Reported measurements

- ZnAl2O4 (Fd-3m, gahnite): density (measured) 4.5 g/cm³
- As2O3 (arsenolite, 298 K): density (measured) 3.9 g/cm³
- MoB4 (hexagonal, theoretical density from lattice): density (measured) 6.2 g/cm³
- SbI3 (R-3, trigonal R-3): density (measured) 4.9 g/cm³